Researchers measured Si (low doping concentration, for Sb) and found that its activation energy of diffusion is 4.158 eV.
When InSb (self-diffusion, shallow part of profile, for Sb) is measured, the activation energy of diffusion is 4.3 eV.
Researchers measured Si (for Si, 1373 to 1573 K) and found that its activation energy of diffusion is 5 eV.
Researchers measured Au (for Ag) and found that its activation energy of diffusion is 1.7432 eV.
Researchers measured Pd0.83Ag0.17 (α', hydrogen-loaded α' hydride phase, for H) and found that its activation energy of diffusion is 0.28 eV.
When Be (for Ag, in the basal plane, 923 to 1183 K) is measured, the activation energy of diffusion is 1.8733 eV.
Researchers measured Si (intrinsic, for P, 1423 to 1623 K) and found that its activation energy of diffusion is 3.3 eV.
Researchers measured NiO (tracer self-diffusion, for Ni) and found that its activation energy of diffusion is 2.56 eV.
When W (for Nb, 1578 to 2640 K) is measured, the activation energy of diffusion is 5.97 eV.
Researchers measured Cu (for Al) and found that its activation energy of diffusion is 2 eV.
When Si (apparent diffusivity, from decay of electrically active substitutional Ni, for Ni) is measured, the activation energy of diffusion is 1.4 eV.
When Ni53Sb47 (P63/mmc, B8_2, for Sb, along c) is measured, the activation energy of diffusion is 2.94 eV.
When Pt (for Pt) is measured, the activation energy of diffusion is 2.96 eV.
When C (covalent carbon, for C) is measured, the activation energy of diffusion is 7.0716 eV.
Researchers measured GaP (intrinsic, P4 pressure about 1 atm, for Ga, 1273 to 1463 K) and found that its activation energy of diffusion is 4.5 eV.
When Fe (Fm-3m, γ, for H, 1223 to 1664 K) is measured, the activation energy of diffusion is 0.46703 eV.